Values from experiment

As measured, SiO2 (amorphous, fused silica glass, 1273 K) is found to have a thermal conductivity of 2.5 W/(m K).

C (Fd-3m, diamond, type IIa, 150 K) was studied experimentally, and its thermal conductivity equals 6000 W/(m K).

As measured, ZnO (nonporous, 473 K) is found to have a thermal conductivity of 17.05 W/(m K).

As measured, BN (film, hexagonal, 5 layers thick, in the basal plane, 298 K) is found to have a thermal conductivity of 250 W/(m K).

Y3Al5O12 (garnet, undoped) was studied experimentally, and its thermal conductivity equals 9.5 W/(m K).

As measured, MoSi2 is found to have a thermal conductivity of 45 W/(m K).

As measured, Re (77 K) is found to have a thermal conductivity of 64 W/(m K).

As measured, Ge (n-type doped bare substrate, 260 K) is found to have a thermal conductivity of 74.7 W/(m K).

Mo (2500 K) was studied experimentally, and its thermal conductivity equals 86 W/(m K).

As measured, Sn (β, 293 K) is found to have a thermal conductivity of 64.4 W/(m K).

As measured, W (300 K) is found to have a thermal conductivity of 162.8 W/(m K).

SiO2 (amorphous, vitreous, typical value, 373 K) was studied experimentally, and its thermal conductivity equals 1.7 W/(m K).

As measured, Ce (polycrystal, 600 K) is found to have a thermal conductivity of 17 W/(m K).

As measured, Tm (along c, 298 K) is found to have a thermal conductivity of 24.2 W/(m K).

As measured, CaF2 (crystal 2, 848 K) is found to have a thermal conductivity of 2.8 W/(m K).

TiS2 (lattice part, near-stoichiometric, approximate, in the basal plane, 300 K) was studied experimentally, and its thermal conductivity equals 6.4 W/(m K).

Cu2Ni0.1Sn0.9S3 (lattice part, sample with introduced dislocations, 723 K) was studied experimentally, and its thermal conductivity equals 0.41 W/(m K).

As measured, CaCO3 (R-3c, calcite, in the basal plane, 273 K) is found to have a thermal conductivity of 4.6 W/(m K).

As measured, Mn (highest-purity specimen, 500 K) is found to have a thermal conductivity of 9 W/(m K).

Na (361.1 K) was studied experimentally, and its thermal conductivity equals 120 W/(m K).

As measured, MoSi2 (tetragonal) is found to have a thermal conductivity of 58.8 W/(m K).

ThO2 (298 K) was studied experimentally, and its thermal conductivity equals 9.7 W/(m K).

Al6Si2O13 (273 to 373 K) was studied experimentally, and its thermal conductivity equals 7 W/(m K).

Si3N4 (ceramic, hot pressed, 1% porosity, 298 K) was studied experimentally, and its thermal conductivity equals 25 W/(m K).